Measured properties

Ge2Se6(N2H5)4 (tetragonal, calculated from X-ray cell) was studied experimentally, and its density equals 2.814 g/cm³. As measured, NaCl (Fm-3m, halite, mineral specific gravity) is found to have a density of 2.16 g/cm³. As measured, Be (given as specific gravity) is found to have a density of 1.846 g/cm³. LiClO4 (orthorhombic) was studied experimentally, and its density equals 2.428 g/cm³. Ca(BrO3)2(H2O) (298 K) was studied experimentally, and its density equals 3.329 g/cm³. Mg (polycrystal, extruded, 0.06% porosity) was studied experimentally, and its density equals 1.739 g/cm³. CaBAsO5 (hexagonal) was studied experimentally, and its density equals 3.7 g/cm³. As measured, KBr (Fm-3m, NaCl type, 293 K) is found to have a density of 2.75 g/cm³. As measured, NdNa5(WO4)4 (I41/a, tetragonal) is found to have a density of 5.43 g/cm³. As measured, CuNiSbS3 (P212121, lapieite) is found to have a density of 4.97 g/cm³. As measured, Ca(Ca0.5W0.5)O3 (perovskite, from unit-cell volume) is found to have a density of 5.189 g/cm³. Li3Na3(AlF6)2 (cubic) was studied experimentally, and its density equals 2.774 g/cm³. As measured, Fe(SO4)Cl(H2O)6 (P21/c, xitieshanite, from X-ray cell) is found to have a density of 2.025 g/cm³. As measured, Al2(SO4)3(H2O)18 (alunogen) is found to have a density of 1.69 g/cm³. NpCl4 was studied experimentally, and its density equals 4.95 g/cm³. As measured, Ba (from specific gravity, 293 K) is found to have a density of 3.6 g/cm³. ScVSe2O8 (P21/c, β, calculated from X-ray cell) was studied experimentally, and its density equals 3.647 g/cm³. As measured, Mn4B is found to have a density of 6.87 g/cm³. As measured, InLa3Sn0.5S7 (hexagonal, calculated from lattice parameters) is found to have a density of 4.838 g/cm³. As measured, Ag15Pb18Sb47S96 (andorite IV) is found to have a density of 5.4 g/cm³. Bi4Ti3O12 (orthorhombic crystals, 298 K) was studied experimentally, and its density equals 7.85 g/cm³. As measured, PbSO4 (anglesite, 298 K) is found to have a density of 6.324 g/cm³. Gd2Co17 (R-3m, Th2Zn17 type, X-ray density) was studied experimentally, and its density equals 8.881 g/cm³. As measured, Ni (given as specific gravity) is found to have a density of 8.85 g/cm³.